compound, source, heat of adsorption [kcal/mol]
"Co (film, initial value, for CO, 273 K)", measured, 47
"Ni (initial value, falls with coverage, for H2, 273 K)", measured, 25.6
"MnSO4 (powder, zero coverage, for CFCl3, 263 to 293 K)", measured, 7.4
"Ta (film, initial heat, low coverage, evaporated film, for O2)", measured, 212
"Mn2O3 (chemisorption, low coverage, surface pre-oxidized in oxygen, for CO2, 298 K)", measured, 23
"Fe (film, constant with coverage, immobile layer, for H2, 90 K)", measured, 32
"Ni (film, evaporated film, initial heat, for O2, 298 K)", measured, 125
"W ((111) face, desorption activation energy at zero coverage, tightly bound atomic state, for N2)", measured, 75
"C (powder, uncoated graphitized carbon, low coverage, for acetone, 373 to 423 K)", measured, 8.3
"Fe (film, chemisorption, low coverage, for N2, 298 K)", measured, 40
"W ((110) face, bond energy per adsorbed atom, for N)", measured, 155
"Pt ((110) face, up to saturation, for CO, 298 K)", measured, 31.8